Measured properties

| compound | magnetic anisotropy constant [MJ/m³], lab-measured |
|---|---|
| CoFe2O4 (spinel, K1, 363 K) | 0.09 |
| Ni0.386Fe0.614 (furnace cooled, more nearly disordered, 298 K) | 0.0005 |
| Ni (fcc) | -0.00548 |
| Ho3Fe5O12 (Ia-3d, garnet, 80 K) | -0.08 |